Laboratory data

C (Fd-3m, diamond, approximate, 298 K) by measurement -> heat capacity 6.19 J/(mol K)
Na (Im-3m, bcc) by measurement -> heat capacity 28.23 J/(mol K)
Be (300 K) by measurement -> heat capacity 16.52 J/(mol K)
BaSO4 (barytes) by measurement -> heat capacity 104.3 J/(mol K)